Experiments find that La0.9Sr0.1Cr0.9Mg0.05V0.05O3 (ceramic) has a linear thermal expansion coefficient of 9.64 10⁻⁶/K.
Experiments find that Zr (P63/mmc, hcp, 293 K) has a linear thermal expansion coefficient of 5.85 10⁻⁶/K.
Experiments find that LiI (100 to 200 K) has a linear thermal expansion coefficient of 47 10⁻⁶/K.
Experiment gives Ti (298 to 373 K) a linear thermal expansion coefficient of 8.8 10⁻⁶/K.
Experiments find that SiC (hexagonal, 1800 K) has a linear thermal expansion coefficient of 6.5 10⁻⁶/K.
Experiments find that Nd0.50Y1.50(WO4)3 (mean linear) has a linear thermal expansion coefficient of -1.26 10⁻⁶/K.
Experiment gives Pu (α, 313 to 348 K) a linear thermal expansion coefficient of 48.4 10⁻⁶/K.
Experiment gives Cd (mean from 0 °C, 273.15 to 373.15 K) a linear thermal expansion coefficient of 30.8 10⁻⁶/K.
Experiments find that MgO (listed for cooling from 900 °C) has a linear thermal expansion coefficient of 14.3 10⁻⁶/K.
Experiment gives SiO2 (amorphous, fused silica, type-I fused silica, hollow cylinder, 293 K) a linear thermal expansion coefficient of 0.39 10⁻⁶/K.
Experiment gives In (I4/mmm, A6 (tetragonal), 273 to 373 K) a linear thermal expansion coefficient of 30 10⁻⁶/K.
Experiments find that HfB2 (P6/mmm, AlB2 type) has a linear thermal expansion coefficient of 6.3 10⁻⁶/K.
Experiments find that Mg2SiO4 (forsterite, along a, 300 K) has a linear thermal expansion coefficient of 6.6 10⁻⁶/K.
Experiments find that SiO2 (amorphous, quartz glass, quartz glass, >95% SiO2, 293 to 1273 K) has a linear thermal expansion coefficient of 0.54 10⁻⁶/K.
Experiments find that MoBe22 (mean up to 200 C) has a linear thermal expansion coefficient of 21.5 10⁻⁶/K.
Experiment gives Cu (150 K) a linear thermal expansion coefficient of 13.7 10⁻⁶/K.